Values from experiment

Task: give the experimental result for AsS (at 589 nm, realgar, least principal value).
Answer: refractive index 2.54

Task: give the experimental result for Al2O3 (α, ruby, 0.05% Cr-doped, in the basal plane, 298 K).
Answer: refractive index 1.763

Q: What refractive index has been measured for Sb2O3 (at 589 nm, valentinite, anisotropic crystal)?
A: 2.35.

Task: give the experimental result for NaTbF4 (P-6, hexagonal, along c).
Answer: refractive index 1.506

Task: give the experimental result for Rb2UF6 (greatest principal value).
Answer: refractive index 1.487

Task: give the experimental result for Al (film, at 2000 nm, evaporated).
Answer: refractive index 2.3

Q: What refractive index has been measured for ZnTe (long-wavelength limit, n infinity)?
A: 2.698.

Task: give the experimental result for NH4H2PO4 (at 404.7 nm, tetragonal, in the basal plane, 298 K).
Answer: refractive index 1.5396

Task: give the experimental result for Al (at 300 nm).
Answer: refractive index 0.29

Q: What refractive index has been measured for BeO (at 4000 nm, in the basal plane, 295 K)?
A: 1.604.

Q: What refractive index has been measured for Na3AlF6 (at 589 nm, α, cryolite, greatest principal value)?
A: 1.3396.

Q: What refractive index has been measured for Te (amorphous, long-wavelength limit)?
A: 3.3.

Task: give the experimental result for HfO2 (film, at 250 nm).
Answer: refractive index 2.3

Q: What refractive index has been measured for CdTe (at 1000 nm, wavelength approximate)?
A: 2.84.

Q: What refractive index has been measured for MnSO4(H2O)1 (at 589 nm, szmikite, middle principal value)?
A: 1.595.

Task: give the experimental result for BaAl2(PO4)2(OH)2 (at 589 nm, jagowerite, greatest principal value).
Answer: refractive index 1.71

Task: give the experimental result for Ca3Al2(SiO4)3 (Ia-3d, at 589 nm, grossularite).
Answer: refractive index 1.735

Task: give the experimental result for NH4NO3 (Pnma, at 589 nm, orthorhombic, stable 32 to 84 C, least principal value).
Answer: refractive index 1.463

Task: give the experimental result for Mg0.4Fe0.6SiO3 (at 589 nm, orthorhombic pyroxene (ferrohypersthene), greatest principal value).
Answer: refractive index 1.739

Task: give the experimental result for Na4Ca(SO4)3(H2O)2 (at 589 nm, least principal value).
Answer: refractive index 1.471

Task: give the experimental result for Ba2NaNb5O15 (at 633 nm, mm2, along a).
Answer: refractive index 2.3222

Task: give the experimental result for SrNi(CN)4(H2O)5 (at 589 nm, middle principal value).
Answer: refractive index 1.612

Task: give the experimental result for Cu (at 4762 nm).
Answer: refractive index 3.5

Q: What refractive index has been measured for Na2Al2Si3O10(H2O)2 (at 589 nm, natrolite)?
A: 1.49.

Task: give the experimental result for Ge (infrared, near transmission peak).
Answer: refractive index 4

Q: What refractive index has been measured for YVO4 (I41/amd, at 589 nm, zircon, in the basal plane)?
A: 2.

Task: give the experimental result for (NH4)2(UO2)Cl4(H2O)2 (at 589 nm, least principal value).
Answer: refractive index 1.566

Q: What refractive index has been measured for Mn4Zn3(CO3)2(OH)10 (C2/c, at 589 nm, loseyite, natural mineral, minor Mg substitution, greatest principal value)?
A: 1.676.

Task: give the experimental result for AlP (at 630 nm).
Answer: refractive index 2.85

Q: What refractive index has been measured for Al2Si2O5(OH)4 (at 589 nm, nacrite, single value listed for anisotropic crystal)?
A: 1.56.

Task: give the experimental result for CaMg0.25Al1.5Si1.25O6 (at 589 nm, clinopyroxene, greatest principal value).
Answer: refractive index 1.721

Task: give the experimental result for SiC (film, at 1550 nm).
Answer: refractive index 2.57